Reported measurements

Task: give the experimental result for Fe (99.98% pure, 673.15 K).
Answer: resistivity 43.29 μΩ cm

Task: give the experimental result for La (polycrystal, 973 K).
Answer: resistivity 105 μΩ cm

Task: give the experimental result for Ag (Fm-3m, fcc, 273 K).
Answer: resistivity 1.49 μΩ cm

Q: What resistivity has been measured for W (bcc, 293 K)?
A: 5.49 μΩ cm.